Ru₂Th is metallic, so its bandgap is 0 eV. LaRu₄As₁₂ is a metal, with no bandgap.